Experimental results

## BiNb3 (Pm-3n, A15 (Cr3Si type))
Lab-measured results
superconducting temperature: 4.5 K